Reported measurements

[measured] W (600 K): resistivity = 13.1 μΩ cm
[measured] Ta (film, β (tetragonal), approximate, typical of thin films): resistivity = 200 μΩ cm